Values from experiment

compound, source, melting point [K]
GaP (cubic), experimental, 1740
YCl3, experimental, 994
"TlCoSe2 (hexagonal, congruent)", experimental, 650
"Zn (freezing point, IPTS-68 assigned value)", experimental, 692.73
KCl (cubic), experimental, 1043
"Tl (β, bcc)", experimental, 577
V2O3 (trigonal), experimental, 2240
CsBr, experimental, 908
NiO, experimental, 2250
"H2 (solid, 94% parahydrogen, triple point)", experimental, 13.95
Nd (cI), experimental, 1289
Fe3Si, experimental, 1543
"Ca (beta, cubic)", experimental, 1115
Cu2GeSe3 (melting or peritectic decomposition), experimental, 1061
"GeO2 (P42/mnm, tetragonal)", experimental, 1359
CsI, experimental, 894.15
Zn3P2 (tetragonal), experimental, 1513
Pr (cI), experimental, 1204
ZnTl2(PO3)4 (incongruent), experimental, 755
Rn (fcc), experimental, 202.2
"H2 (solid, triple point, normal hydrogen)", experimental, 13.956
"KAlSi3O8 (C2/m, sanidine)", experimental, 1473
Ho, experimental, 1734
P2O5 (three-dimensional framework form), experimental, 850
SbF3, experimental, 563
Ag2S (cubic), experimental, 1098
NiBr2 (sublimes at 1 atm below this temperature), experimental, 1236
ZrO2, experimental, 3039
"ThGeO4 (cr I, incongruent)", experimental, 1693
"Xe (solid, at 1 atm)", experimental, 161.25
"TiO2 (P42/mnm, rutile, adopted value, between data in air and at high oxygen pressure)", experimental, 2130
PbSO4 (monoclinic), experimental, 1443